formula, source, superconducting temperature [K]
"Bi2Sr2CaCu2O8 (Bi-2212, approximate, transition midpoint, annealed at 745 C in 10 mbar O2)", measured, 75
Tl0.5Pb0.5Sr2Y0.1Ca0.9Cu2O7 (polycrystal), measured, 96